Values from experiment

AlP (indirect, 0 K) by measurement -> band gap 2.52 eV
Ag2S by measurement -> band gap 1.2 eV
In2O3 by measurement -> band gap 3.1 eV
CdS (zincblende, direct, 300 K) by measurement -> band gap 2.5 eV
MoSe2 (4.5 nm thick flake, sum of electron and hole Schottky barriers with Ni, FET transfer characteristics) by measurement -> band gap 1.04 eV
GaAs (Varshni fit, extrapolated to 0 K, 0 K) by measurement -> band gap 1.52 eV
Ar (Fm-3m, fcc) by measurement -> band gap 14.2 eV
CuGaSnSe4 by measurement -> band gap 1.42 eV
Si3N4 (amorphous, film, hydrogenated (a-Si3N4:H)) by measurement -> band gap 5.3 eV
InP (Fe-doped) by measurement -> band gap 1.35 eV
AgBiS2 (P-3m1, β, hexagonal) by measurement -> band gap 1.2 eV
BiOCl (indirect) by measurement -> band gap 3.19 eV